Laboratory data

As measured, Zn (isothermal, 298 K) is found to have a pressure derivative of the bulk modulus of 4.9.
As measured, Al2O3 (adiabatic bulk modulus, 298 K) is found to have a pressure derivative of the bulk modulus of 4.1.
Si (isothermal, 298 K) was studied experimentally, and its pressure derivative of the bulk modulus equals 4.72.
Re (Rydberg-Vinet fit, updated ruby pressure scale, 300 K) was studied experimentally, and its pressure derivative of the bulk modulus equals 4.62.
As measured, MgO (isothermal, from equation-of-state fit, 300 K) is found to have a pressure derivative of the bulk modulus of 4.35.
As measured, SnO2 (Pnnm, CaCl2 type) is found to have a pressure derivative of the bulk modulus of 8.
NiFe2O4 (Fd-3m, spinel) was studied experimentally, and its pressure derivative of the bulk modulus equals 4.41.
As measured, Mn3Al2Si3O12 (powder, spessartine) is found to have a pressure derivative of the bulk modulus of 7.4.
SrO (Fm-3m, B1) was studied experimentally, and its pressure derivative of the bulk modulus equals 6.
As measured, Na (295 K) is found to have a pressure derivative of the bulk modulus of 3.63.
As measured, MgO (Fm-3m, periclase, adiabatic bulk modulus, isothermal pressure derivative) is found to have a pressure derivative of the bulk modulus of 4.58.
As measured, (Mg0.92Fe0.072)2SiO4 (olivine, adiabatic modulus, Hill average, 298 K) is found to have a pressure derivative of the bulk modulus of 5.13.